Measured properties

- Mg3.5Al9Si1.5O20 (sapphirine): monoclinic angle β (measured) 125 °
- Na6MgB24O40(H2O)22 (rivadavite): monoclinic angle β (measured) 106 °
- Mo2VS4 (powder, Cr3S4 type): monoclinic angle β (measured) 93 °
- Sr2Ge2Se5 (monoclinic): monoclinic angle β (measured) 94 °